compound, source, heat capacity [J/(mol K)]
CaC2 (298 K), experimental, 63
ZnSe, experimental, 44
"La (mean over the temperature range, 273 to 373 K)", experimental, 26
Sb (291 K), experimental, 24
KF (Fm-3m), experimental, 50
"Mg3Si4O10(OH)2 (talc, mean over range, 273 to 373 K)", experimental, 330
Mn (cubic), experimental, 27
CaCl2, experimental, 76
Pt (273 K), experimental, 26
CrCl3 (298 K), experimental, 92
Al2O3 (listed as alumina), experimental, 78
Mo (bcc), experimental, 24
Eu (298 K), experimental, 27
CdSnAs2 (chalcopyrite), experimental, 98
Zn3As2 (300 K), experimental, 125
PbO (298 K), experimental, 47
"C (graphite, 298 K)", experimental, 8.4
"Mn2SiO4 (tephroite, from refitted Cp equation, 298 K)", experimental, 129
"GaAs (F-43m, zincblende, 298.15 K)", experimental, 47
Na2B4O7(H2O)10 (298 K), experimental, 615
"Ru (mean over range, 273 to 373 K)", experimental, 24
SiI4 (298 K), experimental, 108
BaF2 (298 K), experimental, 71
"Cu0.9439Sn0.0561 (polycrystal, 10 wt% Sn)", experimental, 25